| compound | refractive index, measured |
|---|---|
| TiO2 (P42/mnm, rutile, average, white pigment) | 2.73 |
| C (Fd-3m, at 550 nm, diamond, 298 K) | 2.426 |
| LiNbO3 (R3c, at 600 nm, 0.5 wt% MgO added, in the basal plane, 353 K) | 2.3013 |
| Ca3Si(OH)6(CO3)(SO4)(H2O)12 (at 589 nm, thaumasite, single listed value) | 1.507 |
| KAlSi3O8 (at 589 nm, orthoclase, mean of the principal indices) | 1.52 |
| Al2O3 (at 701 nm, α, undoped, heat-exchanger grown, in the basal plane) | 1.7655 |
| CeO2 (film, nominal value for optical coatings) | 2.35 |
| Ba2NaNb5O15 (at 501.7 nm, middle principal value, 293 K) | 2.386 |
| NaAl3(PO4)2(OH)4 (P21/c, at 589 nm, brazilianite, Brazil sample, least principal value) | 1.602 |
| Na2SiO3 (at 589 nm, orthorhombic, greatest principal value) | 1.51 |
| SrB4O7 (at 589 nm, middle principal value) | 1.7353 |
| Na0.6Ca0.4Al1.4Si2.6O8 (at 589 nm, andesine, middle principal value) | 1.553 |
| NH4Cl (at 589 nm, sal ammoniac) | 1.639 |
| CaF2 (Fm-3m, at 4400 nm, fluorite) | 1.4057 |
| Na2HAsO4(H2O)7 (at 535 nm, Tl light, greatest principal value) | 1.4814 |
| PbO (Pca21, at 671 nm, massicot, orthorhombic, least principal value) | 2.51 |
| MgF2 (at 589 nm, tetragonal, along c, 298 K) | 1.39 |
| CaF2 (at 500 nm) | 1.43 |
| Na2Ca2(Al2Si3O10)3(H2O)8 (at 589 nm, mesolite, approximate, middle principal value) | 1.505 |
| CaF2 (fluorite, red light) | 1.433 |
| CaSiO3 (at 589 nm, wollastonite, natural near-ideal sample, least principal value) | 1.619 |
| Ca4B10O19(H2O)7 (at 589 nm, priceite, single listed index) | 1.591 |
| LuAlO3 (perovskite, Ce-doped) | 1.94 |
| Na3H(SO4)2 (at 589 nm, greatest principal value) | 1.479 |